Bandgap
- K₂HgSnSe₄: 2.01 eV
- Ag₆HgSiSe₆: 1.0 eV